In the laboratory, Ag0.952Cd0.048 shows a density of 10.387 g/cm³.
According to lab measurements, V (298 K) has a density of 6.16 g/cm³.
According to lab measurements, SbF3 (Ama2, directly measured density) has a density of 4.385 g/cm³.
In the laboratory, CaCO3 (R-3c, calcite, from specific gravity) shows a density of 2.71 g/cm³.
According to lab measurements, SnSO4 (given as specific gravity) has a density of 4.18 g/cm³.
In the laboratory, Rb2S (cubic) shows a density of 2.912 g/cm³.
In the laboratory, ZrSiO4 (zircon, average for natural mineral samples) shows a density of 4.57 g/cm³.
According to lab measurements, CoS2 (Pa-3, 300 K) has a density of 4.8213 g/cm³.